Experimental results

By experiment, one obtains for Al2O3 (ceramic, sintered) a thermal conductivity of 0.19 W/(cm K).
By experiment, one obtains for C (Fd-3m, diamond, Type I, 200 K) a thermal conductivity of 14 W/(cm K).
By experiment, one obtains for W (bcc, 100 K) a thermal conductivity of 2.08 W/(cm K).
Measurements on Al2O3 (ruby, Cr-doped, 1.6e19 cm-3, 300 K) yield a thermal conductivity of 0.42 W/(cm K).
Measurements on Si (solid at melting point, 1685 K) yield a thermal conductivity of 0.22 W/(cm K).
Measurements on Cu (293 K) yield a thermal conductivity of 3.85 W/(cm K).
Measurements on KCl (200 K) yield a thermal conductivity of 0.111 W/(cm K).
By experiment, one obtains for Sn (200 K) a thermal conductivity of 0.733 W/(cm K).
By experiment, one obtains for AgCl (221.3 K) a thermal conductivity of 0.013 W/(cm K).
Measurements on Ge (high-purity, 600 K) yield a thermal conductivity of 0.273 W/(cm K).
Measurements on Al6Si2O13 (ceramic, mullite, 1273 K) yield a thermal conductivity of 0.042 W/(cm K).
Measurements on InAs0.9P0.1 (polycrystal, melt-grown, 500 K) yield a thermal conductivity of 0.083 W/(cm K).
By experiment, one obtains for MgO (periclase, 373 K) a thermal conductivity of 0.36 W/(cm K).
By experiment, one obtains for MgO (303.2 K) a thermal conductivity of 0.544 W/(cm K).
By experiment, one obtains for Al (purity at least 99.9%, 18 K) a thermal conductivity of 63.5 W/(cm K).
Measurements on Cd (purity at least 99.9%, 500 K) yield a thermal conductivity of 0.92 W/(cm K).
By experiment, one obtains for Al2O3 (sapphire, anisotropic) a thermal conductivity of 0.4 W/(cm K).
Measurements on Ag (purity at least 99.9%, 1100 K) yield a thermal conductivity of 3.66 W/(cm K).
By experiment, one obtains for In (polycrystal, 350 K) a thermal conductivity of 0.78 W/(cm K).
Measurements on MgF2 (293 K) yield a thermal conductivity of 0.151 W/(cm K).
By experiment, one obtains for TlCl (cubic, 345.2 K) a thermal conductivity of 0.0075 W/(cm K).
Measurements on Zn (291 K) yield a thermal conductivity of 1.131 W/(cm K).
Measurements on SiC (6H) yield a thermal conductivity of 3.8 W/(cm K).
By experiment, one obtains for Y2O3 (ceramic, corrected to full density, 1313.2 K) a thermal conductivity of 0.038 W/(cm K).
By experiment, one obtains for Ta (technically pure, 298 K) a thermal conductivity of 0.54 W/(cm K).
By experiment, one obtains for Au (99.999+% pure, recommended value, 100 K) a thermal conductivity of 3.45 W/(cm K).
Measurements on PuP (Fm-3m, NaCl type, 873 K) yield a thermal conductivity of 0.0769 W/(cm K).
Measurements on Si (300 K) yield a thermal conductivity of 1.6 W/(cm K).
By experiment, one obtains for TiC (sample density 4.77 g/cm3, 2333 K) a thermal conductivity of 0.481 W/(cm K).
Measurements on Fe (bcc, 99.998% pure, annealed, 1000 K) yield a thermal conductivity of 0.326 W/(cm K).
By experiment, one obtains for BP (F-43m, zincblende) a thermal conductivity of 4.6 W/(cm K).
By experiment, one obtains for Bi (in the basal plane, 298.2 K) a thermal conductivity of 0.0913 W/(cm K).